Reported measurements

Pu (298 K) by measurement -> heat capacity 31.965 J/(mol K)
ZnO (P63mc, wurtzite) by measurement -> heat capacity 40 J/(mol K)
Y2O3 (Ia-3, bixbyite, 300 K) by measurement -> heat capacity 102 J/(mol K)
NbC0.88 (ordered carbon vacancies, 300 K) by measurement -> heat capacity 34.84 J/(mol K)
Cu5FeS4 (bornite, 298.15 K) by measurement -> heat capacity 238.5 J/(mol K)
Gd3Sc2Ga3O12 (garnet, Nd,Cr-codoped) by measurement -> heat capacity 386 J/(mol K)
FeS (α, iron-rich pyrrhotite) by measurement -> heat capacity 50.5 J/(mol K)
As (293 K) by measurement -> heat capacity 26.1 J/(mol K)